Task: give the experimental result for In (polycrystal, rolled and annealed foil, 150 um thick, 275 K).
Answer: thermal conductivity 0.8 W/(cm K)

Task: give the experimental result for Sn (purity at least 99.9%, 4 K).
Answer: thermal conductivity 181 W/(cm K)

Task: give the experimental result for SiO2 (quartz, recommended values, high purity, along c, 100 K).
Answer: thermal conductivity 0.39 W/(cm K)

Task: give the experimental result for B (polycrystal, β-rhombohedral, recommended value, high purity, 200 K).
Answer: thermal conductivity 0.53 W/(cm K)

Task: give the experimental result for Mo (purity at least 99.9%, 8 K).
Answer: thermal conductivity 1.2 W/(cm K)

Q: What thermal conductivity has been measured for Zn (commercial purity, 298 K)?
A: 1.1 W/(cm K).

Task: give the experimental result for Co0.07Fe2.93O4 (annealed, vacancy concentration 8e18 cm-3, 143.21 K).
Answer: thermal conductivity 0.041 W/(cm K)

Task: give the experimental result for MgO.
Answer: thermal conductivity 0.34 W/(cm K)